Measured properties

CsVF4 (tetragonal, 298 K) by measurement -> unit cell a = 7.76 Å
NbZrP3O12 (powder, NASICON (NZP) type) by measurement -> unit cell a = 8.7 Å
Co2NbAl (298 K) by measurement -> unit cell a = 5.935 Å
Ni2.86Te2 (tetragonal superstructure of Cu2Sb type (tP20)) by measurement -> unit cell a = 7.564 Å, c = 6.062 Å
AgI (Im-3m, α, above 146 C) by measurement -> unit cell a = 5.03 Å
K2Hg3Ge2S8 (β, monoclinic) by measurement -> unit cell a = 9.595 Å, b = 8.361 Å, c = 9.664 Å
Rb2IrF6 (powder, hexagonal) by measurement -> unit cell a = 5.97 Å, c = 4.79 Å
AgB2 (P6/mmm, AlB2 type) by measurement -> unit cell a = 3 Å, c = 3.24 Å
VF4 (orthorhombic pseudo-hexagonal cell) by measurement -> unit cell a = 9.32 Å, b = 5.35 Å, c = 5.16 Å
CsBF4 (orthorhombic) by measurement -> unit cell a = 7.647 Å, b = 9.675 Å, c = 5.885 Å
AlAsO4 (trigonal, 293 K) by measurement -> unit cell c = 11.23 Å
Ba(Ca0.5Os0.5)O3 (Fm-3m, (NH4)3FeF6 type) by measurement -> unit cell a = 8.362 Å